K2Hg3Ge2S8
Forbidden gap: 2.7 eV

Li2EuGeS4
Forbidden gap: 2.54 eV